{"formula": "MgO (enthalpy of atomization)", "source": "measured", "cohesive energy [kJ/mol]": 1000}
{"formula": "Zn (enthalpy of atomisation, 298 K)", "source": "measured", "cohesive energy [kJ/mol]": 126}
{"formula": "Cs (sublimation enthalpy at 298.15 K, 298 K)", "source": "measured", "cohesive energy [kJ/mol]": 79}
{"formula": "Rb (enthalpy of atomization at 25 °C, 298 K)", "source": "measured", "cohesive energy [kJ/mol]": 82}
{"formula": "Ar (solid, sublimation enthalpy near melting point)", "source": "measured", "cohesive energy [kJ/mol]": 7.5}
{"formula": "Gd (hexagonal close-packed, sublimation enthalpy, 298 K)", "source": "measured", "cohesive energy [kJ/mol]": 402.3}
{"formula": "Er (standard enthalpy of atomisation)", "source": "measured", "cohesive energy [kJ/mol]": 317.7}
{"formula": "H3PO4 (enthalpy of atomisation at 298 K, 298 K)", "source": "measured", "cohesive energy [kJ/mol]": 3243.3}